[experimental] Nb (at 1000 nm, crystalline bulk): extinction coefficient = 4.29